Laboratory data

NiZn (P4/mmm, β1, L1_0) by measurement -> unit cell a = 3.9 Å, c = 3.21 Å